Measured properties

compound, source, formation enthalpy [kcal/mol]
LuH2 (from dissociation pressures), experimental, -49.5
"LiBr (Fm-3m, NaCl type, 298 K)", experimental, -83.9
Fe3C, experimental, 5.2
"VCl2 (P-3m1, CdI2 type, 298 K)", experimental, -110
NH4NCS (thiocyanate), experimental, -20
"PbO (yellow, orthorhombic, 298 K)", experimental, -52.07
"HBO2 (III, orthorhombic (α), 298 K)", experimental, -188.7
Al2Si2O7 (298 K), experimental, -767.5